Q: What unit cell has been measured for Pb6Sn2FeSb2S14 (potosiite, triclinic, pseudotetragonal cell of incommensurate structure)?
A: a = 5.92 Å, b = 5.94 Å, c = 17.24 Å.

Q: What unit cell has been measured for AlSbO4 (tetragonal)?
A: a = 4.52 Å, c = 2.97 Å.